Laboratory data

As measured, GaAs (bulk, extrapolated to 0 K, for Cr, 0 K) is found to have a defect level above the valence band of 0.79 eV.
As measured, Ge (acceptor, second level, for Zn) is found to have a defect level above the valence band of 0.1 eV.
Si (donor, for Fe-In pair) was studied experimentally, and its defect level above the valence band equals 0.15 eV.
As measured, SiC (P63mc, 6H, acceptor, lowest boron level, approximate, undoped p-type crystals, for B) is found to have a defect level above the valence band of 0.35 eV.
As measured, InP (F-43m, acceptor, for Mn) is found to have a defect level above the valence band of 0.27 eV.
Si (hole-emission deep level, for C interstitial) was studied experimentally, and its defect level above the valence band equals 0.27 eV.
Si (for platinum-hydrogen complex) was studied experimentally, and its defect level above the valence band equals 0.4 eV.
As measured, Si (acceptor, one of two levels, for O) is found to have a defect level above the valence band of 0.41 eV.
Si (for Sn-vacancy pair) was studied experimentally, and its defect level above the valence band equals 0.32 eV.
As measured, GaAs (acceptor, for Li) is found to have a defect level above the valence band of 0.05 eV.
ZnGeP2 (acceptor, for Cu) was studied experimentally, and its defect level above the valence band equals 0.3 eV.
As measured, GaAs (acceptor, As site, for Ge) is found to have a defect level above the valence band of 0.0404 eV.